- CaNa2P2O7(H2O)4 (α): unit cell (measured) a = 5.689 Å, b = 8.586 Å, c = 10.565 Å